formula, source, highest zone-centre phonon [cm⁻¹]
"Fe3O4 (Fd-3m, inverse spinel, A1g Raman mode)", experimental, 664.9